Measured properties

Experiment gives Ta2N (298 K) a heat capacity of 16.202 cal/(mol K).

Experiment gives K3Fe(CN)6 (298 K) a heat capacity of 75.65 cal/(mol K).